Measured properties

- CaU6O19(H2O)11 (becquerelite): unit cell (lab-measured) a = 13.86 Å, b = 12.38 Å, c = 14.96 Å
- Sn4P3 (Bi3Se4 type): unit cell (lab-measured) c = 35.346 Å
- V (bcc): unit cell (lab-measured) a = 3.024 Å
- SiP (SiP type, orthorhombic): unit cell (lab-measured) a = 3.51 Å
- Pu (δ', body-centred tetragonal): unit cell (lab-measured) a = 3.33 Å, c = 4.46 Å
- PbMoO4 (tetragonal): unit cell (lab-measured) a = 5.43 Å, c = 12.1 Å
- CdF2 (Fm-3m, fluorite): unit cell (lab-measured) a = 5.389 Å
- TiC0.64 (Fm-3m, B1 (rock-salt type), disordered vacancies): unit cell (lab-measured) a = 4.332 Å
- UAs (Fm-3m, NaCl type): unit cell (lab-measured) a = 5.777 Å
- GeSb4Te7 (cubic): unit cell (lab-measured) a = 6.041 Å
- Na3Nd(BO3)2 (monoclinic): unit cell (lab-measured) a = 6.618 Å, b = 8.81 Å, c = 12.113 Å
- Cr2O3 (R-3c, corundum, 298 K): unit cell (lab-measured) a = 4.961 Å
- AgP2 (CuP2 type): unit cell (lab-measured) a = 6.218 Å, b = 5.056 Å, c = 7.804 Å
- Be4Si2O7(OH)2 (bertrandite): unit cell (lab-measured) a = 15.22 Å, b = 8.69 Å, c = 4.54 Å
- ScNi2B2C (I4/mmm, metastable phase, 298 K): unit cell (lab-measured) c = 10.68 Å
- Sr3Ce(PO4)3 (I-43d, powder, eulytite): unit cell (lab-measured) a = 10.166 Å